Laboratory data

formula, source, density [kg/m³]
B, measured, 2440
Ag2S (298 K), measured, 7320
"Y3Fe5O12 (Ia-3d, garnet)", measured, 5170
KOCN (298 K), measured, 2060
Pr4W3O15 (P42/nmc), measured, 7370
"Ag (average for cast and hammered metal, 298 K)", measured, 10500
Fe3O4 (magnetite), measured, 5140
LiI, measured, 4020
Ru (293 K), measured, 12300
Ni, measured, 8830
"Pb (approximate, 293 K)", measured, 11300
Pd (100 K), measured, 12100